Experiment gives CaF2 (Fm-3m, polycrystal, fluorite) a longitudinal speed of sound of 6.66 km/s.
Experiment gives GeO2 (polycrystal, α-quartz) a longitudinal speed of sound of 4.1 km/s.